Values from experiment

By experiment, one obtains for PbSO4 (standard enthalpy of atomisation at 298 K, 298 K) a cohesive energy of 2390 kJ/mol. By experiment, one obtains for B (enthalpy of atomization at 298 K, 298 K) a cohesive energy of 563 kJ/mol. By experiment, one obtains for K a cohesive energy of 89 kJ/mol. Measurements on Ru (sublimation enthalpy) yield a cohesive energy of 643 kJ/mol. By experiment, one obtains for Mg (molar sublimation enthalpy) a cohesive energy of 146 kJ/mol. Measurements on Mg (atomisation enthalpy) yield a cohesive energy of 148 kJ/mol. By experiment, one obtains for Pr (hexagonal, heat of sublimation, 298 K) a cohesive energy of 374 kJ/mol. Measurements on C (sublimation enthalpy to atoms at 298 K, 298 K) yield a cohesive energy of 717 kJ/mol. Measurements on Li (enthalpy of sublimation) yield a cohesive energy of 155 kJ/mol. By experiment, one obtains for Nb (Im-3m, bcc, standard enthalpy of atomisation) a cohesive energy of 743 kJ/mol. By experiment, one obtains for MgO a cohesive energy of 998 kJ/mol. By experiment, one obtains for Pb a cohesive energy of 195 kJ/mol. Measurements on Sr (standard atomization enthalpy) yield a cohesive energy of 164 kJ/mol. By experiment, one obtains for SO3 (enthalpy of atomisation at 298.15 K, 298.15 K) a cohesive energy of 1480 kJ/mol. By experiment, one obtains for Ni (standard enthalpy of atomization, not 0 K) a cohesive energy of 430 kJ/mol. By experiment, one obtains for Na (standard enthalpy of atomisation at 298.15 K, 298 K) a cohesive energy of 108 kJ/mol. Measurements on Ba (enthalpy of atomization at room temperature, 298 K) yield a cohesive energy of 182 kJ/mol. Measurements on Mo (standard atomisation enthalpy at 298 K, 298.15 K) yield a cohesive energy of 651 kJ/mol. By experiment, one obtains for Ir (enthalpy of atomisation at 298.15 K, 298 K) a cohesive energy of 669 kJ/mol. Measurements on K (atomisation enthalpy at 298.15 K, 298 K) yield a cohesive energy of 89 kJ/mol. Measurements on Ti (heat of sublimation at 0 K, 0 K) yield a cohesive energy of 472 kJ/mol. By experiment, one obtains for Mg (enthalpy of atomization at 298 K, 298 K) a cohesive energy of 146 kJ/mol. By experiment, one obtains for Po (enthalpy of atomization) a cohesive energy of 144 kJ/mol. Measurements on Ir (standard sublimation enthalpy, 298 K) yield a cohesive energy of 669 kJ/mol. By experiment, one obtains for Li (atomisation enthalpy at 298 K, 298 K) a cohesive energy of 159 kJ/mol. By experiment, one obtains for Cs (enthalpy of atomization) a cohesive energy of 78 kJ/mol. Measurements on Ga (standard enthalpy of atomisation at 298.15 K, 298 K) yield a cohesive energy of 277 kJ/mol. By experiment, one obtains for Li (heat of atomization at 298 K, 298 K) a cohesive energy of 156 kJ/mol. By experiment, one obtains for Fe (Im-3m, α, A2 (bcc), enthalpy of sublimation at 298 K, 298 K) a cohesive energy of 416 kJ/mol. By experiment, one obtains for Y (standard enthalpy of atomization at 25 C, most stable form, 298 K) a cohesive energy of 427 kJ/mol. Measurements on Ti (heat of sublimation) yield a cohesive energy of 474 kJ/mol. By experiment, one obtains for Nd (standard enthalpy of atomization, 298 K) a cohesive energy of 328 kJ/mol.